Values from experiment

As measured, GaAs (n-type, PtAs2 formed at Pt contact by annealing, with PtAs2, 298 K) is found to have a Schottky barrier for electrons of 0.87 eV.